Laboratory data

When ZrSiO4 (I41/amd, zircon, 1273 K) is measured, the thermal conductivity is 3.7 W/(m K).
Researchers measured Cu (873 K) and found that its thermal conductivity is 353.8 W/(m K).
When Al is measured, the thermal conductivity is 234 W/(m K).
Researchers measured Cu (electrolytic, 1073 K) and found that its thermal conductivity is 368 W/(m K).
Researchers measured P (white, 300 K) and found that its thermal conductivity is 0.235 W/(m K).
Researchers measured Al2O3 (ceramic, dense-sintered, 1273 K) and found that its thermal conductivity is 5.02 W/(m K).
Researchers measured ZrO2 (film, effective value, 40 um film on Si, includes interface resistance, 298 K) and found that its thermal conductivity is 0.33 W/(m K).
Researchers measured Si (Au-doped, 298 K) and found that its thermal conductivity is 150 W/(m K).
When NH4H2PO4 (along c, 339 K) is measured, the thermal conductivity is 0.711 W/(m K).
When C (graphite, pyrolytic, in the basal plane, 1200 K) is measured, the thermal conductivity is 448 W/(m K).
Researchers measured Pb (160 K) and found that its thermal conductivity is 35.96 W/(m K).
When In (tetragonal, 293 K) is measured, the thermal conductivity is 86 W/(m K).